formula	hyperfine field (lab-measured) [kOe]
Fe2O3 (R-3c, hematite, for Fe, 0 K)	544
Fe2.25Mn0.75Si (A,C site, third of three resolved fields, for Fe, 77 K)	90
Fe60Pt20Si12B8 (amorphous, most probable field, low temperature (80 K or below), for Fe)	307
Fe2O3 (powder, maghemite, octahedral B site, 60 kOe applied field subtracted, for Fe, 4.2 K)	530
Eu2PdSi3 (powder, R2 site, for Eu, 2 K)	262
Fe (dilute implanted impurity with one nearest-neighbour vacancy (129Te source), for I)	1010
Fe3O4 (orthorhombic, octahedral B site, Fe2+, for Fe, 85 K)	470
Fe3O4 (Fd-3m, magnetite, B site Fe2.5+, for Fe, 298 K)	450